Experimental results

Measurements on SrCO3 (orthorhombic) yield a formation enthalpy of -1232 kJ/mol.
Measurements on TbN (Fm-3m, rock salt) yield a formation enthalpy of -332 kJ/mol.
Measurements on FeS2 (Pnnm, marcasite, 298 K) yield a formation enthalpy of -154.8 kJ/mol.
By experiment, one obtains for C (Fd-3m, diamond, relative to graphite, 298 K) a formation enthalpy of 1.897 kJ/mol.
By experiment, one obtains for MnO2 (tetragonal, 298 K) a formation enthalpy of -520 kJ/mol.
By experiment, one obtains for NbCl5 (298 K) a formation enthalpy of -787 kJ/mol.
By experiment, one obtains for VB2 (298 K) a formation enthalpy of -203.67 kJ/mol.
Measurements on NH4CO2NH2 (298 K) yield a formation enthalpy of -645 kJ/mol.
By experiment, one obtains for Mg3Al(OH)8(CO3)0.5(H2O)2.5 (298 K) a formation enthalpy of -4875.9 kJ/mol.
By experiment, one obtains for Sb2O3 (valentinite, orthorhombic, 298 K) a formation enthalpy of -708.6 kJ/mol.
Measurements on WCl4 (298 K) yield a formation enthalpy of -443 kJ/mol.
By experiment, one obtains for Sb2Se3 (weighted average of two determinations, 298.15 K) a formation enthalpy of -128.7 kJ/mol.
Measurements on AgBr (298.15 K) yield a formation enthalpy of -100.67 kJ/mol.
Measurements on Sb2O3 (Pccn, valentinite (orthorhombic), 298 K) yield a formation enthalpy of -692.45 kJ/mol.
Measurements on HgS (black, 298 K) yield a formation enthalpy of -54.26 kJ/mol.
By experiment, one obtains for Ag2SeO4 (298 K) a formation enthalpy of -420.5 kJ/mol.
Measurements on NbF5 (MoF5 type) yield a formation enthalpy of -1814 kJ/mol.
By experiment, one obtains for As2O3(SO3) (298.15 K) a formation enthalpy of -1194.3 kJ/mol.
By experiment, one obtains for Al2O3(H2O)3 (gibbsite (also labelled bayerite), 298.15 K) a formation enthalpy of -2586.7 kJ/mol.
Measurements on CuCl (cubic, 298 K) yield a formation enthalpy of -137.2 kJ/mol.
Measurements on NaF (Fm-3m, NaCl type) yield a formation enthalpy of -575 kJ/mol.
By experiment, one obtains for CdO (monteponite) a formation enthalpy of -258.2 kJ/mol.
By experiment, one obtains for MnO (cubic, 298 K) a formation enthalpy of -385.1 kJ/mol.
Measurements on Tl2O (298 K) yield a formation enthalpy of -175 kJ/mol.
Measurements on TiO2 (P42/mnm, rutile) yield a formation enthalpy of -930 kJ/mol.
Measurements on Fe3O4 (298 K) yield a formation enthalpy of -1117.1 kJ/mol.
By experiment, one obtains for Ca3(PO4)2 (β, 298 K) a formation enthalpy of -4137.6 kJ/mol.
By experiment, one obtains for LiOH (298 K) a formation enthalpy of -487.5 kJ/mol.
By experiment, one obtains for As2O5 a formation enthalpy of -924.9 kJ/mol.
Measurements on Pt(NH3)4I2 (298 K) yield a formation enthalpy of -534.7 kJ/mol.
Measurements on CoF2 (298 K) yield a formation enthalpy of -661.1 kJ/mol.
By experiment, one obtains for As4O6 (octahedral, 298 K) a formation enthalpy of -1314 kJ/mol.